Experimental results

According to lab measurements, Li10(Ge0.5Si0.5)P2S12 (LGPS type, for Li) has an activation energy of ionic conduction of 26 kJ/mol.

According to lab measurements, Ag3SI (II, for Ag) has an activation energy of ionic conduction of 17 kJ/mol.

In the laboratory, NaF (intrinsic, for Na) shows an activation energy of ionic conduction of 216 kJ/mol.

In the laboratory, Na5YSi4O12 (N5, for Na) shows an activation energy of ionic conduction of 25 kJ/mol.

In the laboratory, Na0.43Ca0.57Al1.57Si2.43O8 (powder, labradorite, cold-pressed powder, 10 kHz, ionic mechanism favoured but not proven, 673 to 1173 K) shows an activation energy of ionic conduction of 75 kJ/mol.

According to lab measurements, Li10GeP2S12 (Li10GeP2S12 type, for Li) has an activation energy of ionic conduction of 26 kJ/mol.

According to lab measurements, Li9.54Si1.74P1.44S11.7Cl0.3 (Li10GeP2S12 type, for Li) has an activation energy of ionic conduction of 23 kJ/mol.

According to lab measurements, NaAl11O17 (P63/mmc, β-alumina, for Na, in the basal plane) has an activation energy of ionic conduction of 15.8 kJ/mol.

According to lab measurements, (ZrO2)0.9(Yb2O3)0.1 (for O) has an activation energy of ionic conduction of 82 kJ/mol.

According to lab measurements, AgPO3 (amorphous, glassy state, for Ag) has an activation energy of ionic conduction of 49.5 kJ/mol.

According to lab measurements, Na3.9Sm0.6P0.3Si2.7O9 (ceramic, Na5SmSi4O12 type (N5), total conductivity including grain boundaries, unimplanted glass-ceramic, for Na, 298 to 623 K) has an activation energy of ionic conduction of 27.6 kJ/mol.

According to lab measurements, RbAg4I5 (I, from about 430 K down to the I-II transition, for Ag) has an activation energy of ionic conduction of 7 kJ/mol.

According to lab measurements, Li9.6P3S12 (Li10GeP2S12 type, for Li) has an activation energy of ionic conduction of 25 kJ/mol.

In the laboratory, LiSbO3 (film, (011)-oriented sol-gel film, low-temperature region, for Li, 603 to 693 K) shows an activation energy of ionic conduction of 83.5 kJ/mol.

In the laboratory, Na3.2Hf2Si2.2P0.8O12 (ceramic, above 200 C, for Na) shows an activation energy of ionic conduction of 18 kJ/mol.

According to lab measurements, Li3.325P0.935S4 (for Li) has an activation energy of ionic conduction of 30.2 kJ/mol.